Measured properties

- InAs (neither constant stress nor constant strain): static permittivity (measured) 15.5
- Sr0.75Ba0.25Nb2O6 (P4bm, tetragonal tungsten bronze, along c): static permittivity (measured) 3000
- Ba0.85Bi0.15Zn0.075Sn0.075Ti0.85O3 (ceramic): static permittivity (measured) 1100
- Ba0.7Sr0.3TiO3 (film, undoped, at zero bias field): static permittivity (measured) 1106
- RbH2AsO4 (clamped, in the basal plane): static permittivity (measured) 39
- PbS (from measured phonon frequencies via Lyddane-Sachs-Teller relation, 298 K): static permittivity (measured) 175
- BaFeF4 (at 100 MHz, along c, 298 K): static permittivity (measured) 8
- SiO2 (amorphous, fused quartz, 100 Hz to 10 GHz, 298 K): static permittivity (measured) 3.78
- Na3AlF6 (cryolite): static permittivity (measured) 8.1
- AlN (bulk, average over orientations): static permittivity (measured) 8.9
- ZnO (P63mc, wurtzite, in the basal plane): static permittivity (measured) 7.77
- Ba0.88Bi0.12Mg0.06Sn0.06Ti0.88O3 (ceramic): static permittivity (measured) 1550
- Ba8Nb4Ti3O24 (ceramic, at 5.6 GHz): static permittivity (measured) 45.3
- LiNbO3 (point group 3m, in the basal plane): static permittivity (measured) 43
- Y2BaCu0.5Zn0.5O5 (Pnma, ceramic, microwave frequency): static permittivity (measured) 14.2
- BN (hexagonal (h-BN)): static permittivity (measured) 5.5
- CeO2 (cubic): static permittivity (measured) 26
- KH2AsO4 (unclamped (constant stress), along c): static permittivity (measured) 21
- TlNO3: static permittivity (measured) 16.5
- Al2O3 (ceramic, 96% alumina ceramic): static permittivity (measured) 9.7
- Si (table mostly at 300 K): static permittivity (measured) 11.7
- Ba3MgTa2O9 (ceramic, microwave, about 10 GHz): static permittivity (measured) 24
- Al2O3 (R-3c, sapphire, 10^4 to 9x10^9 Hz, in the basal plane, 973 K): static permittivity (measured) 10.26
- HgSb4S8 (livingstonite, at 10 GHz, along c, 295 K): static permittivity (measured) 105